Experiments find that H3BO3 (298 K) has a heat capacity of 81 J/(mol K).
Experiment gives Nb (bcc) a heat capacity of 24 J/(mol K).
Experiment gives Tb (P63/mmc, hcp) a heat capacity of 29 J/(mol K).
Experiments find that Mg (mean over 0 to 100 C, 273 to 373 K) has a heat capacity of 25 J/(mol K).
Experiments find that Be (listed as cv, with cp - cv neglected, 298 K) has a heat capacity of 16 J/(mol K).
Experiment gives BaO (Fm-3m, rock salt, 298 K) a heat capacity of 45 J/(mol K).
Experiment gives RbI (298 K) a heat capacity of 52 J/(mol K).
Experiments find that NaAlSi3O8 (albite) has a heat capacity of 217 J/(mol K).
Experiments find that Eu (Im-3m, bcc, 298 K) has a heat capacity of 28 J/(mol K).
Experiments find that Yb (from polynomial fit against temperature, 298 K) has a heat capacity of 26 J/(mol K).
Experiment gives NH4ClO4 (solid, 298 K) a heat capacity of 128 J/(mol K).
Experiments find that ZnO (298 K) has a heat capacity of 41 J/(mol K).
Experiments find that Na3PO4 (tetragonal, 298 K) has a heat capacity of 153 J/(mol K).
Experiment gives BaC2 (298.15 K) a heat capacity of 64 J/(mol K).
Experiments find that KHF2 (298 K) has a heat capacity of 77 J/(mol K).
Experiment gives Hg2Cl2 (298 K) a heat capacity of 102 J/(mol K).